Values from experiment

composition, source, superconducting temperature [K]
Nb3Al, measured, 16